{"formula": "H2O (ice III, to ice V, 256.15 K)", "source": "experimental", "transition pressure [GPa]": 0.3462}
{"formula": "Si (Imma, Imma orthorhombic, to simple hexagonal structure, 298 K)", "source": "experimental", "transition pressure [GPa]": 15.6}